{"formula": "CaCO3 (R-3c, calcite)", "source": "experimental", "elastic constant C55 [GPa]": 32.7}
{"formula": "NH4LiSO4 (II, 305.15 K)", "source": "experimental", "elastic constant C55 [GPa]": 9.87}
{"formula": "Si (literature standard; sample axes, axes 1 and 2 not cube axes)", "source": "experimental", "elastic constant C55 [GPa]": 79.6}
{"formula": "CaMg(SiO3)2 (monoclinic, monoclinic, unique axis along z)", "source": "experimental", "elastic constant C55 [GPa]": 70.5}
{"formula": "Al4SiO8 (mullite, rounded value, 298 K)", "source": "experimental", "elastic constant C55 [GPa]": 75}
{"formula": "ZnS (hexagonal, 298 K)", "source": "experimental", "elastic constant C55 [GPa]": 28.64}
{"formula": "Mg1.8Fe0.2SiO4 (olivine, 1100 K)", "source": "experimental", "elastic constant C55 [GPa]": 67.1}